| formula | vacancy migration energy [eV], lab-measured |
|---|---|
| Al (single vacancy) | 0.6 |
| Nb (Im-3m, bcc, self-diffusion energy minus vacancy formation energy) | 1.1 |
| Ni | 1.2 |
| KCl (cation vacancy motion enthalpy, for K) | 0.7 |
| PbTe (Te-rich p-type, singly charged Pb vacancy, for Pb) | 0.62 |
| Si (diamond, monovacancy, low temperature, radiation-induced defects) | 0.33 |
| KBr (cation vacancy, for K) | 0.67 |
| W (monovacancy) | 1.8 |
| Ag0.7Zn0.3 (α) | 0.54 |
| Ta (Im-3m, bcc) | 1.1 |
| Pt (monovacancy, from mono-divacancy model analysis of annealing data) | 1.4 |
| MgO (periclase, from O diffusion, taken as migration enthalpy, for O) | 2.4 |
| CsBr (for Br) | 0.27 |
| LiBr (cation migration, for Li) | 0.39 |
| NaCl (Fm-3m, NaCl structure, enthalpy, for Na) | 0.69 |
| NaCl (cation vacancy migration enthalpy, from SrCl2-doped crystals, for Na) | 0.65 |
| NaI (for Na) | 0.6 |
| KCl (for K, 543 to 913 K) | 0.71 |
| NaBr (cation vacancy, for Na) | 0.63 |
| SrCl2 (Fm-3m, fluorite, anion vacancy, well below Tc, for Cl) | 0.3 |
| CoO (from tracer diffusion versus vacancy concentration, for Co) | 1.4 |
| Au (for Au) | 0.82 |
| Cu (for Cu) | 0.68 |
| Na2S (fluorite-type cubic, for Na) | 0.61 |